Measured properties

According to lab measurements, Pt (fcc) has a melting point of 1770 °C. According to lab measurements, W2Hf has a melting point of 2450 °C. According to lab measurements, Cs (bcc) has a melting point of 29.7 °C. According to lab measurements, PbAl2F8 has a melting point of 614 °C. According to lab measurements, Na2SiO3(H2O)9 has a melting point of 47.85 °C. According to lab measurements, CsLiCl2 (incongruent) has a melting point of 354 °C. According to lab measurements, Sc2O3 has a melting point of 2375 °C. In the laboratory, Os (hcp) shows a melting point of 3050 °C. According to lab measurements, H2O (ice, in air-saturated water) has a melting point of 0 °C. In the laboratory, BaBiBO4 (incongruent, liquidus at 760 C) shows a melting point of 680 °C. In the laboratory, Ag0.7Pd0.3 shows a melting point of 1225 °C. In the laboratory, H2 (solid) shows a melting point of -259.21 °C. According to lab measurements, NiF2 (tetragonal) has a melting point of 1450 °C. In the laboratory, CsCl shows a melting point of 631 °C. According to lab measurements, SnP has a melting point of 540 °C. In the laboratory, Sn shows a melting point of 231.9 °C.